Values from experiment

formula & method & magnetic order \\
\hline
GdRu4B4 (body-centered tetragonal) & experiment & ferromagnetic \\
Tm (4,3,4,3 structure, moments along c, 4 K) & experiment & ferrimagnetic \\